Some typical values of the band gap are 2.38 eV for MgY2S4 and 2.6 eV for Mg3As2.